Values from experiment

As measured, Ga0.18Al0.82As (300 K) is found to have an electronic permittivity of 8.5.

GaAs (square of refractive index) was studied experimentally, and its electronic permittivity equals 10.24.

As measured, SiC is found to have an electronic permittivity of 6.7.

As measured, RbF is found to have an electronic permittivity of 1.9.

CuCl (F-43m, sphalerite) was studied experimentally, and its electronic permittivity equals 3.61.

As measured, MgS (Fm-3m, rock-salt) is found to have an electronic permittivity of 5.11.

As measured, KNbO3 is found to have an electronic permittivity of 4.69.

As measured, Sb2S3 (in the basal plane, 320 K) is found to have an electronic permittivity of 7.2.